composition	unit cell (measured)
In (tetragonal)	a = 4.592 Å, c = 4.94 Å
Na0.5Bi0.5TiO3 (R3c, ceramic, rhombohedral perovskite)	a = 5.475 Å, c = 13.521 Å
ZnO (hexagonal)	a = 3.25 Å, c = 5.207 Å
Zr (α (hexagonal), 293 K)	a = 3.231 Å, c = 5.148 Å
MoN (Bh)	a = 2.87 Å, c = 2.81 Å
Ag7SiS5I (cubic)	a = 10.72 Å
ZnCr2S2Se2 (Fd-3m, powder, spinel)	a = 10.23 Å
K4SiO4 (Cs4SnO4 type)	a = 10.37 Å, b = 6.392 Å, c = 10.366 Å
Y5Ge3 (P63/mcm, powder, D8_8 (Mn5Si3 type))	a = 8.471 Å, c = 6.35 Å
CoTaV (P63/mmc, MgZn2 type (C14))	a = 4.893 Å, c = 7.909 Å
HCl (cubic, solid, high-temperature phase)	a = 5.45 Å
(NH3OH)6P6O18(H2O)4 (triclinic cell)	a = 10.365 Å, b = 9.278 Å, c = 7.28 Å